Laboratory data

composition	linear thermal expansion coefficient (measured) [10⁻⁶/K]
Fe2(MoO4)3 (P21/c, ceramic, monoclinic, 300 to 773 K)	9.7
InSb (190 K)	4.3
Cs (273 to 302 K)	97
ZnO (hexagonal, 298 to 1273 K)	6.8
ZrC (ceramic, mean up to this temperature)	7.6
SiO2 (amorphous, film, ion-beam sputtered, annealed at 750 C)	0.57
Au	14
La0.8Sr0.2Co0.2Fe0.8O3	15
Fe2SiO4 (fayalite, Pbnm setting, along c, 293 to 1173 K)	12
Al (fcc, 99.996% purity, 293 to 373 K)	25
Ag (600 K)	21
Ag (fcc, 600 K)	21
BaZr0.7Ce0.2Y0.1O3 (oxygen-deficient, dry Ar, cooling 3 K/min, 1023 to 1253 K)	9.3
Be (polycrystal, vacuum hot pressed, 293 K)	11
Cu (293 to 1073 K)	19
YPO4 (I41/amd, xenotime)	5.4